Researchers measured FeRh (first-order transition to ferromagnetic at higher temperature) and found that its magnetic order is antiferromagnetic.

When HoCo2B2 (I4/mmm, ThCr2Si2 type) is measured, the magnetic order is antiferromagnetic.

Researchers measured DyFeO3 (Pnma, orthorhombic perovskite, with weak ferromagnetism) and found that its magnetic order is antiferromagnetic.

When Ca3Fe2TiO8 is measured, the magnetic order is antiferromagnetic.

Researchers measured LaMnO3 (O' orthorhombic perovskite, Type A, spins canted with weak ferromagnetic component) and found that its magnetic order is antiferromagnetic.

Researchers measured TbRh4B4 (ferromagnetic but complex) and found that its magnetic order is ferromagnetic.

When NiCl2 (metamagnetic, ferromagnetic in strong fields) is measured, the magnetic order is antiferromagnetic.

Researchers measured CaFe4O7 (hexagonal) and found that its magnetic order is ferrimagnetic.

When FeCO3 (R-3c) is measured, the magnetic order is antiferromagnetic.

When YbNi4P2 is measured, the magnetic order is ferromagnetic.

Researchers measured Fe (Fm-3m, fcc (γ, austenite), retained to low temperature as coherent precipitates in copper) and found that its magnetic order is antiferromagnetic.

When Pr0.7Ca0.3MnO3 (canted, zero-field cooled; ferromagnetic above about 3.5 T, 5 K) is measured, the magnetic order is antiferromagnetic.

When Fe2SiO4 (Pnma, fayalite, olivine, noncollinear, M1 moments canted) is measured, the magnetic order is antiferromagnetic.

Researchers measured TlMnF3 and found that its magnetic order is antiferromagnetic.

Researchers measured PrNiGe2 (Cmcm, CeNiSi2 type) and found that its magnetic order is ferromagnetic.

When La0.7Ca0.15Sr0.15MnO3 (R-3c, polycrystal, rhombohedral perovskite) is measured, the magnetic order is ferromagnetic.

Researchers measured TiBr2 (CdI2 type) and found that its magnetic order is antiferromagnetic.

When Sr3MgIrO6 (R-3c, powder, K4CdCl6 type) is measured, the magnetic order is antiferromagnetic.

Researchers measured FeMn (Fm-3m, fcc, four noncollinear sublattices) and found that its magnetic order is antiferromagnetic.

Researchers measured LiMnPO4 (olivine) and found that its magnetic order is antiferromagnetic.

Researchers measured YFe4Al8 (I4/mmm, ThMn12 type) and found that its magnetic order is antiferromagnetic.

When FeF3 (canted spins, weak ferromagnetism) is measured, the magnetic order is antiferromagnetic.

Researchers measured TmCrO3 (orthorhombic) and found that its magnetic order is antiferromagnetic.

Researchers measured FeRh (Pm-3m, CsCl type, ground state; ferromagnetic above 320-340 K) and found that its magnetic order is antiferromagnetic.

Researchers measured TbMn6Al6 (I4/mmm, ThMn12 type, rare-earth moments) and found that its magnetic order is antiferromagnetic.

Researchers measured FeBO3 (R-3c, calcite type, canted, weak ferromagnetism) and found that its magnetic order is antiferromagnetic.

When Mn1.5Sn (P63/mmc, Ni2In type, inferred from magnetisation and susceptibility) is measured, the magnetic order is ferrimagnetic.

Researchers measured YbMn6Ge6 and found that its magnetic order is antiferromagnetic.

Researchers measured PrCu2Si2 and found that its magnetic order is antiferromagnetic.

When NH4FeF4 (TlAlF4 type) is measured, the magnetic order is antiferromagnetic.

Researchers measured UO2 (Fm-3m, fluorite) and found that its magnetic order is antiferromagnetic.

Researchers measured Fe2TiO4 (Fd-3m, inverse spinel, weak antiferromagnetism) and found that its magnetic order is antiferromagnetic.